Values from experiment

Researchers measured Fe (bcc, for Fe) and found that its activation energy of diffusion is 2.5888 eV.
Researchers measured Ge (Fd-3m, diamond, self-diffusion, for Ge) and found that its activation energy of diffusion is 3 eV.
Researchers measured Sn (tetragonal, for Sn, along c, 423 to 496 K) and found that its activation energy of diffusion is 1.11 eV.
When CoSi2 (for Co) is measured, the activation energy of diffusion is 2.83 eV.
Researchers measured ZnO (powder, in Zn vapour, for Zn, 993 to 1113 K) and found that its activation energy of diffusion is 3.32 eV.
When GaAs (for Mg, 1073 to 1473 K) is measured, the activation energy of diffusion is 1.22 eV.
When Si3N4 (amorphous, for Na) is measured, the activation energy of diffusion is 2 eV.
When Nb (bcc, interstitial solute, for H) is measured, the activation energy of diffusion is 0.11 eV.